Laboratory data

composition, source, unit cell
NiS2 (cubic), measured, a = 5.68 Å
Cu2Te (hexagonal), measured, a = 12.5 Å
Na2ZnSn2Se6 (orthorhombic), measured, "a = 24.61 Å, b = 13.52 Å, c = 7.6 Å"
Fe (bcc), measured, a = 2.87 Å
SH2 (cubic), measured, a = 5.8 Å
"Mn3Ga (I4/mmm, powder, Al3Ti type, 300 K)", measured, "a = 3.91 Å, c = 7.1 Å"
YAlO3 (orthorhombic), measured, "a = 5.18 Å, b = 5.31 Å, c = 7.36 Å"
"Sm (R-3m, Sm type, ABABCBCAC stacking)", measured, "a = 3.62 Å, c = 26.25 Å"
"FeAsTe (arsenopyrite type, 298 K)", measured, "a = 6.19 Å, b = 6.1 Å, c = 6.21 Å"
"Mg0.967Zn0.033 (P63/mmc, A3, solid solution limit)", measured, "a = 3.2 Å, c = 5.19 Å"
"ThTl3 (Pm-3m, powder, L12, 298 K)", measured, a = 4.75 Å
Ca2Hg (Co2Si type), measured, "a = 7.86 Å, b = 4.89 Å, c = 9.87 Å"
Pb21Sb23S55Cl (dadsonite), measured, "a = 17.33 Å, b = 4.11 Å, c = 19.05 Å"
UO2.96 (orthohexagonal axes), measured, "a = 6.9 Å, b = 3.91 Å, c = 4.15 Å"
"Cr0.1Ni0.7Fe2.2O4 (Fd-3m, powder, spinel)", measured, a = 8.35 Å
"Na3AmO4 (powder, cubic NaCl type, cubic indexing uncertain, NaCl-type cell)", measured, a = 4.75 Å
"Ca5(PO4)3F (P63/m, fluorapatite, Czochralski-grown, about 5% CaF2 deficient)", measured, "a = 9.37 Å, c = 6.88 Å"
"Mo3Sn (Pm-3n, A15)", measured, a = 5.09 Å
Pb7Sb12S25 (robinsonite), measured, "a = 16.51 Å, b = 17.62 Å, c = 3.97 Å"
Ti3Al (Ni3Sn type), measured, c = 4.66 Å
"CaTiO3 (perovskite, orthorhombic)", measured, "a = 5.37 Å, b = 5.44 Å, c = 7.64 Å"
"SmCo2B2 (I4/mmm, 298 K)", measured, c = 9.63 Å
Cs2PoI6 (cubic), measured, a = 11.7 Å
"CaCO3 (P63/mmc, vaterite)", measured, "a = 7.13 Å, c = 16.98 Å"